[measured] BiTeBr (P-3m1, hexagonal layered, 298 K): density = 6.9 g/cm³